Laboratory data

[measured] HoGaO3 (orthorhombic): unit cell = a = 5.251 Å, b = 5.531 Å, c = 7.536 Å
[measured] La2CuO4 (ceramic, oxygen-annealed La2CuO4+delta, average one-phase refinement, 298 K): unit cell = a = 5.361 Å, b = 13.173 Å, c = 5.399 Å
[measured] Zr0.85Ca0.15O1.85 (Fm-3m, cubic CaF2 type, phase in directionally solidified eutectic with NiO): unit cell = a = 5.12 Å
[measured] YAl3(BO3)4 (trigonal): unit cell = a = 9.286 Å, c = 7.231 Å
[measured] Tl2Ba2CaCu2O8: unit cell = c = 29.217 Å
[measured] Mg3Si4O10(OH)2 (talc, 2M1): unit cell = a = 5.287 Å, b = 9.158 Å, c = 18.95 Å
[measured] Ti (α (hcp), 298 K): unit cell = a = 2.944 Å, c = 4.674 Å
[measured] SmFeO3 (orthorhombic perovskite): unit cell = b = 5.592 Å, c = 7.711 Å
[measured] BaTi0.94Ce0.06O3 (powder, cubic): unit cell = a = 4.03 Å
[measured] Rh0.7Cr0.3 (P63/mmc, ε hcp, quenched from 900 °C): unit cell = a = 2.687 Å, c = 4.287 Å
[measured] SmTe (Fm-3m, powder, NaCl type, 300 K): unit cell = a = 6.593 Å
[measured] Eu1.87Ce0.13CuO4 (I4/mmm, powder, T' tetragonal, Ar-annealed, oxygen content nominal): unit cell = a = 3.901 Å, c = 11.833 Å